{"formula": "Er2O2Se (P-3m1, hexagonal La2O3 type)", "source": "measured", "unit cell": "a = 3.79 Å, c = 6.74 Å"}
{"formula": "PbBi4Te7 (GeSb4Te7 type, trigonal, cell with tripled c axis)", "source": "measured", "unit cell": "a = 4.44 Å"}
{"formula": "Cu2HgI4 (I-42m, β (low-temperature, tetragonal))", "source": "measured", "unit cell": "a = 6.09 Å"}
{"formula": "Th3Sb4 (I-43d, Th3P4 type)", "source": "measured", "unit cell": "a = 9.37 Å"}
{"formula": "Er3Cu4Si4 (powder, Gd3Cu4Ge4 type, 298 K)", "source": "measured", "unit cell": "a = 13.56 Å, b = 6.5 Å, c = 4.09 Å"}
{"formula": "LuH2 (Fm-3m, fluorite, 298 K)", "source": "measured", "unit cell": "a = 5.03 Å"}
{"formula": "Nb0.67Ti0.33 (cubic, arc-melted, annealed 600-750 C)", "source": "measured", "unit cell": "a = 3.28 Å"}
{"formula": "UPtIn (P-62m, Fe2P type, along a)", "source": "measured", "unit cell": "a = 7.41 Å"}
{"formula": "CeSb (Fm-3m, rocksalt)", "source": "measured", "unit cell": "a = 6.42 Å"}
{"formula": "LiH (Fm-3m, rock-salt, deuteride, 6LiD isotopic composition, 413 K)", "source": "measured", "unit cell": "a = 4.09 Å"}
{"formula": "Li3TaO4 (β (low-temperature))", "source": "measured", "unit cell": "c = 9.34 Å"}
{"formula": "Sm5Rh4 (Gd5Si4 type)", "source": "measured", "unit cell": "a = 7.38 Å, b = 14.63 Å, c = 7.56 Å"}
{"formula": "Ho14W4O33 (hexagonal R)", "source": "measured", "unit cell": "a = 9.75 Å, c = 18.8 Å"}
{"formula": "Eu2Nb5O9 (P4/mmm)", "source": "measured", "unit cell": "a = 4.14 Å, c = 12.04 Å"}
{"formula": "Cu2CdSnSe4 (tetragonal)", "source": "measured", "unit cell": "c = 11.47 Å"}
{"formula": "V11Ge8 (orthorhombic)", "source": "measured", "unit cell": "a = 13.41 Å, b = 16.09 Å, c = 5.02 Å"}
{"formula": "Y2.867Fe4.6Si0.4O12 (Ia-3d, garnet, nominal composition, cation-deficient)", "source": "measured", "unit cell": "a = 12.34 Å"}
{"formula": "Ti (Im-3m, bcc, at the alpha-beta transition, 1155 K)", "source": "measured", "unit cell": "a = 3.32 Å"}
{"formula": "Li3Sb (β, cubic BiF3 type)", "source": "measured", "unit cell": "a = 6.57 Å"}
{"formula": "(H3O)Zn(H2O)2BP2O8(H2O) (hexagonal)", "source": "measured", "unit cell": "a = 9.6 Å, c = 15.3 Å"}
{"formula": "ErVO4 (I41/amd, zircon)", "source": "measured", "unit cell": "a = 7.1 Å, c = 6.3 Å"}
{"formula": "Bi38ZnO60 (I23)", "source": "measured", "unit cell": "a = 10.19 Å"}
{"formula": "Al9BaNi2 (P6/mmm)", "source": "measured", "unit cell": "a = 7.93 Å, c = 3.96 Å"}
{"formula": "(NH4)3VF6 (Fm-3m, (NH4)3AlF6 type)", "source": "measured", "unit cell": "a = 9.04 Å"}